Values from experiment

Ag (Fm-3m, A1, adiabatic, 77 K) | measured | elastic constant C44 50.2 GPa
Ge (293 K) | measured | elastic constant C44 67 GPa
SiC (hexagonal) | measured | elastic constant C44 170 GPa
RbCl (300 K) | measured | elastic constant C44 4.7 GPa
CdS (P63mc, wurtzite) | measured | elastic constant C44 14.6 GPa
La (fcc, metastable fcc phase, 298 K) | measured | elastic constant C44 18 GPa
C (Fd-3m, diamond, 298 K) | measured | elastic constant C44 566 GPa
Si | measured | elastic constant C44 79.53 GPa
KBr (adiabatic) | measured | elastic constant C44 5.1 GPa
Mg2SiO4 (forsterite, 1200 K) | measured | elastic constant C44 54.7 GPa
SiO2 (α-quartz, 298 K) | measured | elastic constant C44 57.94 GPa
In (tetragonal, adiabatic, 298 K) | measured | elastic constant C44 6.5 GPa
TlCl (cubic, 298 K) | measured | elastic constant C44 7.84 GPa
Re (P63/mmc, hcp, adiabatic, 298 K) | measured | elastic constant C44 160.54 GPa
ZnS (300 K) | measured | elastic constant C44 44.83 GPa
UPt3 (P63/mmc, hexagonal, 300 K) | measured | elastic constant C44 37.2 GPa
C (Fd-3m, diamond) | measured | elastic constant C44 570 GPa
AlN (P63mc, wurtzite) | measured | elastic constant C44 118 GPa
Pb0.9823Tl0.0177 (296 K) | measured | elastic constant C44 14.71 GPa
EuS (Fm-3m, cubic, 77 K) | measured | elastic constant C44 27.3 GPa
Cr (cubic, 298 K) | measured | elastic constant C44 99 GPa
NaCl (750 K) | measured | elastic constant C44 11.1 GPa
MgAl2O4 (spinel, 293 K) | measured | elastic constant C44 154.8 GPa
Cu (Fm-3m, fcc, 298 K) | measured | elastic constant C44 75.8 GPa